## CrN
Experimental results
Néel temperature: 273 K

## La0.25Ca0.75MnO3
Experimental results
Néel temperature: 150 K

## ZnFe2O4
Experimental results
Néel temperature: 9 K

## HoAu2
Experimental results
Néel temperature: 9.2 K

## LuMn0.5Fe0.5O3 (P63cm, powder, hexagonal)
Experimental results
Néel temperature: 119 K

## MnO
Experimental results
Néel temperature: 122 K

## Co0.9Ni0.1O
Experimental results
Néel temperature: 311 K

## K3Fe5F15
Experimental results
Néel temperature: 120 K

## NiCl2 (hexagonal)
Experimental results
Néel temperature: 50 K

## Gd2Cl3
Experimental results
Néel temperature: 26 K

## Cr0.9902Fe0.0098
Experimental results
Néel temperature: 300 K

## Cu3(CO3)2(OH)2 (azurite)
Experimental results
Néel temperature: 1.9 K

## HoAlGa (hexagonal, onset of modulated magnetic structure)
Experimental results
Néel temperature: 31 K

## HoCo1.96B2
Experimental results
Néel temperature: 8.5 K

## Eu0.1Gd0.9Ba2Cu3O7 (oxygen content 7-delta)
Experimental results
Néel temperature: 2.09 K

## HgBa2Ca4Cu5O12 (optimally doped by oxygen annealing, inner CuO2 layers)
Experimental results
Néel temperature: 60 K

## ZnCr2Se4
Experimental results
Néel temperature: 22 K

## Fe3B7O13Br (powder, boracite)
Experimental results
Néel temperature: 18.4 K

## FeGe (powder, monoclinic, part of the Fe atoms order; further incommensurate modulation below 120 K)
Experimental results
Néel temperature: 340 K

## UPt3 (very weak long-range order, possibly not intrinsic)
Experimental results
Néel temperature: 5 K

## CsCoF3
Experimental results
Néel temperature: 8 K

## CoF2
Experimental results
Néel temperature: 37.5 K

## BaFe2As2 (spin-density-wave anomaly)
Experimental results
Néel temperature: 140 K

## UNi2Al3 (hexagonal)
Experimental results
Néel temperature: 4.3 K

## Ce (dhcp)
Experimental results
Néel temperature: 12.5 K

## ZnCr2Se4
Experimental results
Néel temperature: 20 K

## Mn (α-bcc)
Experimental results
Néel temperature: 100 K

## Fe1.78Rh0.22O3
Experimental results
Néel temperature: 875 K

## Ca2LaRuO6 (double perovskite)
Experimental results
Néel temperature: 11.5 K

## IrMn3
Experimental results
Néel temperature: 690 K

## Pb2Sr2TbCu3O8 (powder, Tb ordering)
Experimental results
Néel temperature: 5.3 K

## U0.6Th0.4O2 (approximate)
Experimental results
Néel temperature: 2.4 K